{"formula": "Ge (electronically intrinsic, for B, 1073 to 1173 K)", "source": "experimental", "diffusion prefactor D0 [cm²/s]": 197000}
{"formula": "Fe0.9127Cr0.0873 (polycrystal, α, paramagnetic, for Fe)", "source": "experimental", "diffusion prefactor D0 [cm²/s]": 3.3}
{"formula": "Fe0.75V0.25 (Im-3m, alpha, chemical interdiffusion, for V, 1223 to 1523 K)", "source": "experimental", "diffusion prefactor D0 [cm²/s]": 0.63}
{"formula": "Nb0.2Ti0.8 (interdiffusion, from smoothed plot against composition, for Nb, 1273 to 1863 K)", "source": "experimental", "diffusion prefactor D0 [cm²/s]": 0.0038}
{"formula": "Ni0.566Cu0.434 (for Cu, 1258 to 1483 K)", "source": "experimental", "diffusion prefactor D0 [cm²/s]": 2.3}
{"formula": "PbCl2 (for Pb, 455 to 543 K)", "source": "experimental", "diffusion prefactor D0 [cm²/s]": 7.8}
{"formula": "Fe (Im-3m, α, δ, for B, 293 to 823 K)", "source": "experimental", "diffusion prefactor D0 [cm²/s]": 0.0023}
{"formula": "Ni (for Cu)", "source": "experimental", "diffusion prefactor D0 [cm²/s]": 0.61}